Q: What diffusion prefactor D0 has been measured for Ag0.864Cd0.136 (for Cd, 795 to 1140 K)?
A: 0.22 cm²/s.

Q: What diffusion prefactor D0 has been measured for Au0.51Zn0.49 (β', for Au, 701 to 923 K)?
A: 0.19 cm²/s.

Q: What diffusion prefactor D0 has been measured for Ag (polycrystal, for Au, 929 to 1178 K)?
A: 0.41 cm²/s.

Task: give the experimental result for KBr (powder, for Tl, 414 to 480 K).
Answer: diffusion prefactor D0 0.23 cm²/s

Task: give the experimental result for KCl (for Ce, 770 to 970 K).
Answer: diffusion prefactor D0 0.0011 cm²/s

Task: give the experimental result for CoO (for S, 1273 to 1363 K).
Answer: diffusion prefactor D0 0.005 cm²/s

Task: give the experimental result for Sn (for Au, along c).
Answer: diffusion prefactor D0 0.0058 cm²/s

Task: give the experimental result for Ti (polycrystal, beta, high-energy term of two-exponential fit, for P, 1223 to 1873 K).
Answer: diffusion prefactor D0 5 cm²/s

Q: What diffusion prefactor D0 has been measured for ZrO2 (monoclinic, self-diffusion, pO2 0.5 atm, for O, 1148 to 1323 K)?
A: 0.00014 cm²/s.

Q: What diffusion prefactor D0 has been measured for Ti (polycrystal, β, for U)?
A: 0.00051 cm²/s.

Q: What diffusion prefactor D0 has been measured for Fe (δ, for P)?
A: 2.9 cm²/s.

Task: give the experimental result for Fe (α, approximate value, for Fe).
Answer: diffusion prefactor D0 1.9 cm²/s

Task: give the experimental result for Fe0.5Co0.5 (bcc, disordered, for Co, 1068 to 1218 K).
Answer: diffusion prefactor D0 2 cm²/s

Task: give the experimental result for TiC0.67 (above anomalous change at 2080 C, for C, 2353 to 2993 K).
Answer: diffusion prefactor D0 144 cm²/s

Q: What diffusion prefactor D0 has been measured for Cu (for O)?
A: 0.078 cm²/s.

Task: give the experimental result for V (for O, 333 to 2098 K).
Answer: diffusion prefactor D0 0.025 cm²/s

Q: What diffusion prefactor D0 has been measured for Fe0.962Ni0.038 (γ, 0.03 wt% C, for Ni, 1373 to 1723 K)?
A: 0.44 cm²/s.

Task: give the experimental result for Se (for Zn, 490 K).
Answer: diffusion prefactor D0 3.8e-07 cm²/s

Task: give the experimental result for CuI (range spans alpha and beta phases, for I, 643 to 773 K).
Answer: diffusion prefactor D0 7.5 cm²/s

Q: What diffusion prefactor D0 has been measured for CuZn (β-brass, effective value, ordered, long-range order 0.79-0.96, for Zn, 537 to 649 K)?
A: 163 cm²/s.

Task: give the experimental result for ZnS (for Cu, 673 to 1073 K).
Answer: diffusion prefactor D0 0.0097 cm²/s

Task: give the experimental result for Nb2O5 (for O, 1143 to 1273 K).
Answer: diffusion prefactor D0 0.011 cm²/s

Q: What diffusion prefactor D0 has been measured for Si (for S, 1373 to 1573 K)?
A: 0.92 cm²/s.

Task: give the experimental result for Pr (Im-3m, β, for Pr, 1075 to 1150 K).
Answer: diffusion prefactor D0 0.087 cm²/s